Values from experiment

Q: What bond length has been measured for PbZr0.52Ti0.48O3 (powder, for Zr-O)?
A: 2 Å.

Q: What bond length has been measured for As (R-3m, rhombohedral A7, for As-As, 293 K)?
A: 2.5 Å.

Q: What bond length has been measured for CaHAsO4(H2O)3 (As-OH bond, for As-O)?
A: 1.7 Å.

Task: give the experimental result for Cs2SnBr6 (for Sn-Br).
Answer: bond length 2.6 Å

Task: give the experimental result for PrBa2Cu3O7 (orthorhombic, Cu(1)-O(1) bond, for Cu-O).
Answer: bond length 1.9 Å

Task: give the experimental result for UOSe (for U-O).
Answer: bond length 2.4 Å

Task: give the experimental result for Rb (Im-3m, bcc, for Rb-Rb, 298 K).
Answer: bond length 5 Å

Q: What bond length has been measured for Pr (hexagonal, to closest atom out of basal plane, for Pr-Pr)?
A: 3.6 Å.

Q: What bond length has been measured for CsMgCl3 (mean octahedral M-X distance, for Mg-Cl)?
A: 2.5 Å.

Q: What bond length has been measured for Ru(NH3)6(BF4)3 (for Ru-N)?
A: 2.1 Å.

Q: What bond length has been measured for K2AlF5 (Pbcn, K2AlF5-2, terminal F(2), for Al-F, 293 K)?
A: 1.8 Å.

Q: What bond length has been measured for AgF (6-coordinated, for Ag-F)?
A: 2.5 Å.

Task: give the experimental result for GaN (hexagonal, for Ga-N).
Answer: bond length 1.9 Å

Q: What bond length has been measured for Mg5.53Fe1.47Si8O22(OH)2 (Pnma, anthophyllite, mean over T2B tetrahedron, for Si-O)?
A: 1.6 Å.

Q: What bond length has been measured for TmBa2Cu3O7 (Pmmm, orthorhombic, Cu(1)-O(1) bond, for Cu-O)?
A: 1.8 Å.

Q: What bond length has been measured for Na2UO4 (α, shortest bond, in uranyl group, for U-O)?
A: 1.9 Å.

Task: give the experimental result for BaWO4 (I41/a, scheelite, mean distance in tetrahedron, for W-O).
Answer: bond length 1.8 Å

Q: What bond length has been measured for Na1.7Ti6O11 (P42/mnm, shortest, Na-O(2), for Na-O)?
A: 2.5 Å.

Task: give the experimental result for RuO2 (metal-metal separation in chain along c, for Ru-Ru).
Answer: bond length 3.1 Å

Task: give the experimental result for KTeF5 (apical, shortest Te-F, for Te-F).
Answer: bond length 1.9 Å

Q: What bond length has been measured for HfI4 (shortest (terminal) of three M-X distances in the MX6 octahedron, for Hf-I)?
A: 2.7 Å.

Task: give the experimental result for Zr3Sn (Pm-3n, A15, for Zr-Zr).
Answer: bond length 2.8 Å

Q: What bond length has been measured for FeF2 (rutile type, the four equal bonds of the octahedron, for Fe-F)?
A: 2.1 Å.

Q: What bond length has been measured for NaCrSi2O6 (mean Si-O distance in the silicate tetrahedra, for Si-O)?
A: 1.6 Å.